Experimental results

- N0.34Re: superconducting temperature (experimental) 5 K
- La (one of two values given): superconducting temperature (experimental) 6.1 K